Measured properties

| composition | unit cell, measured |
|---|---|
| Nb2O5 (T, orthorhombic) | b = 3.65 Å |
| Al4C3 (D71) | a = 3.33 Å, c = 24.94 Å |
| NaAlSi (P4/nmm, anti-PbFCl type) | a = 4.12 Å, c = 7.36 Å |
| PbCO3 (orthorhombic) | a = 6.13 Å, b = 8.48 Å, c = 5.17 Å |
| KXeO3F (Pn21a setting) | a = 7.37 Å, b = 6.81 Å, c = 8.19 Å |
| TaS3 (orthorhombic) | a = 36.8 Å, b = 15.17 Å, c = 3.34 Å |
| HfAs (P63/mmc, TiAs type, 298 K) | a = 3.77 Å, c = 12.68 Å |
| SmCo4B (P6/mmm, CeCo4B type, 298 K) | c = 6.87 Å |
| CuZn(CO3)(OH)2 (rosasite, monoclinic cell, P2_1/m or P2_1) | a = 9.37 Å, b = 12.12 Å, c = 3.13 Å |
| La13Cu9V4O38.5 (P63/m, powder) | a = 14.44 Å, b = 14.44 Å, c = 10.68 Å |
| Cu1.70Fe0.05S ((FCC)1, 393 K) | a = 5.6 Å |
| BaF2 | a = 6.18 Å |
| NbN (hexagonal (2)) | a = 2.93 Å |
| DyCoSn (TiNiSi type) | a = 7.2 Å, b = 4.53 Å, c = 7.45 Å |
| Pd (fcc) | a = 3.92 Å |
| Ca10(SiO4)3(SO4)3F2 (fluorellestadite, 573 K) | a = 9.48 Å, c = 6.96 Å |